compound, source, Seebeck coefficient [μV/K]
"Ni0.76Al0.24 (Pm-3m, L1_2, smoothed values, 300 K)", measured, 9.9
"LaCrO3 (polycrystal, 5e+19 carriers per cm³, p-type)", measured, 520
Al (373 K), measured, -2.1
Zr (373 K), measured, 8.3
Nd (1000 K), measured, -1.2
"Ti (older Pb reference scale, 200 K)", measured, 2
"Bi2S3 (polycrystal, 3.5e+19 carriers per cm³, n-type, doped with 1.0 mol% PbBr2, 298 K)", measured, -204.2
"Re (orientation average, 80 K)", measured, 0.08
"InAs0.9P0.1 (polycrystal, n-type, carriers 5e16 to 5e17 per cm3, 613 K)", measured, -300
Rb (298 K), measured, -11.1
TiO (100 K), measured, -6
Ag (573.1 K), measured, 3.16
TaGe1.5Si0.5, measured, 11
Au (273 K), measured, 1.7
Y (300 K), measured, -0.7
"Cu2GeTe3 (p-type, metallic, 298 K)", measured, 13
W (1600 K), measured, 18.97
"Ru (older Pb reference scale, 150 K)", measured, -1.1
"Re (orientation average, 200 K)", measured, -3.51
"Pb0.985K0.015Te0.70Se0.25S0.05 (4.9e+19 carriers per cm³, p-type, 298 K)", measured, 33.492
CrB, measured, -4.7
"Li (older Pb reference scale, 273 K)", measured, 10.6
"Yb (Fm-3m, polycrystal, fcc, 300 K)", measured, 28
"Os (orientation average, 150 K)", measured, -3.8
"Ba8Ga16Ge30 (3.1e+20 carriers per cm³, clathrate, 100 K)", measured, -15
Er (100 K), measured, -3.8
Pd (1000 K), measured, -31.18
"Cd3As2 (3e+18 carriers per cm³, n-type, 298 K)", measured, -60
"NdB6 (polycrystal, hot-pressed, values corrected to or at zero porosity, 298 K)", measured, 0.4
Ir (173 K), measured, 1.8
"TaS2 (P-3m1, 1T, metallic phase above 350 K transition, along a, 363 K)", measured, 3.1
"Sc (P63/mmc, hcp (α), 298 K)", measured, -9.8